Researchers measured Pb0.65Ba0.35Zr0.7Ti0.3O3 (ceramic, relaxor, low field, approximate, 298 K) and found that its static permittivity is 6000.
When Ca2Sr3Ta2TiO12 (ceramic, at 3.5 GHz) is measured, the static permittivity is 44.
Researchers measured LiTaO3 (R3c, in the basal plane) and found that its static permittivity is 52.
When ZrO2 (approximate value) is measured, the static permittivity is 27.
When SiO2 (quartz, in the basal plane) is measured, the static permittivity is 4.514.
When BaTiO3 (unclamped, along c) is measured, the static permittivity is 135.
When AgBr (298 K) is measured, the static permittivity is 12.17.
When LiNbO3 (3m, constant stress (unclamped), along c) is measured, the static permittivity is 29.
Researchers measured Gd2O3 (film, as-deposited ALD film) and found that its static permittivity is 10.4.
Researchers measured Al2O3 (ceramic, alumina, at 14-50 GHz, 298 K) and found that its static permittivity is 9.4.
Researchers measured NaCl (Fm-3m, halite, at 75 cm wavelength (about 400 MHz)) and found that its static permittivity is 5.6.
Researchers measured BeO (ceramic, 99.5% BeO, density 2.87 g/cm3, at 1 MHz) and found that its static permittivity is 6.5.
Researchers measured PbZr0.6Ti0.4O3 (film, rhombohedral, at 100 kHz, doped with 2 mol% Mn, normal to substrate, 298 K) and found that its static permittivity is 950.
When S (aged casting, static or low frequency) is measured, the static permittivity is 3.6.
Researchers measured Ta2O5 (film, anodic oxide film) and found that its static permittivity is 27.6.
When Si (at 10 MHz to 1 GHz, 4.2 K) is measured, the static permittivity is 12.1.
Researchers measured AlN (P63mc, wurtzite, clamped, along c) and found that its static permittivity is 11.
Researchers measured Pr2O3 (epitaxial thin film on Si) and found that its static permittivity is 30.
Researchers measured SiO2 (amorphous, film, at 1 MHz) and found that its static permittivity is 4.
Researchers measured Bi0.74Pb0.26Fe0.6Zn0.07Ti0.33O3 (ceramic, perovskite, fine-grained, poled, along poling direction) and found that its static permittivity is 264.
When SiO2 (quartz, unclamped, in the basal plane) is measured, the static permittivity is 4.5.
When La0.8Sr0.2Al0.8Ti0.2O3 (ceramic, at 10 GHz) is measured, the static permittivity is 26.7.
Researchers measured Ta2O5 (film, β, LPCVD film with preferred orientation on Pt or Ru, annealed at 750 C, highest value) and found that its static permittivity is 60.
When BaLa2Ti4O12 (ceramic, tungsten bronze type, microwave) is measured, the static permittivity is 109.